| formula | unit cell, experimental |
|---|---|
| Ho3Co11B4 (P6/mmm, Ce3Co11B4 type, 298 K) | c = 9.84 Å |
| Pu5Ru3 (I4/mcm, W5Si3 type) | a = 10.74 Å, c = 5.72 Å |
| UPb3 (298 K) | a = 4.79 Å |
| ZnSiP2 (I-42d, chalcopyrite, 298 K) | a = 5.4 Å, c = 10.44 Å |
| K7Np6F31 (R-3) | a = 14.99 Å, c = 10.31 Å |
| Rb2KC60 | a = 14.36 Å |
| Mg0.7Mn0.3Fe2O4 | a = 8.4 Å |
| YAlO3 (orthorhombic perovskite) | a = 5.18 Å, b = 5.31 Å, c = 7.35 Å |
| SiO2 (silica-ZSM-48, porosil framework, may contain organic template) | a = 14.2 Å, b = 20.1 Å, c = 8.4 Å |
| NaGdF4 (P-6, hexagonal, low-temperature) | a = 6.02 Å, c = 3.6 Å |
| Ag0.51Pd0.49 (film, evaporated film annealed at 673 K, composition from X-ray fluorescence) | a = 3.97 Å |
| KMg3AlSi3O10F2 (fluorophlogopite 3T) | a = 5.31 Å, c = 29.94 Å |
| Cr3O (cubic) | a = 4.54 Å |
| NiK2(PO3)4 | a = 11.09 Å, b = 12.57 Å, c = 7.59 Å |
| CaAl2Si2O8 (synthetic, orthorhombic) | a = 8.22 Å, b = 8.6 Å, c = 4.83 Å |
| Cu2CdSnS4 (tetragonal) | c = 10.83 Å |